[measured] KF (Fm-3m): Debye temperature = 336 K
[measured] UIr3 (Pm-3m, polycrystal, AuCu3 type, calorimetric): Debye temperature = 293 K
[measured] CsCl: Debye temperature = 168 K
[measured] WC (calorimetric): Debye temperature = 493 K